Measured properties

- Ti (hcp): unit cell (measured) c = 4.679 Å
- MoSe2 (2H): unit cell (measured) a = 3.288 Å, c = 12.92 Å